Reported measurements

formula, source, refractive index
"KH (at 589 nm, cubic)", lab-measured, 1.5
"Mn2SiO4 (at 589 nm, greatest principal value)", lab-measured, 1.8
"Na2SO4(H2O)10 (at 589 nm, mirabilite, greatest principal value)", lab-measured, 1.4
"KAlSi3O8 (at 589 nm, amazonite, least principal value)", lab-measured, 1.5